Experimental results

formula	linear thermal expansion coefficient (measured) [10⁻⁶/K]
Ni (Fm-3m, fcc, 298 to 1173 K)	16.3
HfO2 (monoclinic, along c, 301 to 970 K)	10.8
Ag (slope at 0 C from quadratic length fit, 273 K)	19.39
Cu (303 to 333 K)	17.71
SiO2 (low quartz, along c, 273 to 393 K)	8.7
Al (commercial purity, 99.0% Al)	24
TiB2 (hexagonal, whisker)	8.66
SiC (hexagonal, 300 K)	2.8
HfW2O8 (film, mean across alpha-beta transition, 298 to 873 K)	-9.33
Cu (polycrystal, oxygen-free C10100 grade)	16.9
MoS2 (P63/mmc, molybdenite, in the basal plane, 300 to 1000 K)	1.9
Al2O3 (R-3c, α, in the basal plane, 293 to 1073 K)	7.71
Y3Sc2Ga3O12 (Ia-3d, garnet, Cr,Nd-doped)	8.3
Yb0.25Y0.75Al3(BO3)4 (in the basal plane, 298 to 573 K)	2
Ag0.906Mn0.094 (well-annealed alloy, 400 K)	20.5
Cr2AlC (polycrystal, 211 MAX phase)	12.8